Reported measurements

Co2MnSi by measurement -> Curie temperature 985 K
URhGe by measurement -> Curie temperature 9.6 K
FePt (atomically disordered) by measurement -> Curie temperature 540 K
Dy (transition from ferromagnetic to helical order) by measurement -> Curie temperature 85 K
Fe2.09N (ε-Fe2N, hexagonal) by measurement -> Curie temperature 103 K
EuO by measurement -> Curie temperature 71 K
Yb2Fe14B (P42/mnm) by measurement -> Curie temperature 527 K
Cr2S3 (trigonal, ferrimagnetic) by measurement -> Curie temperature 110 K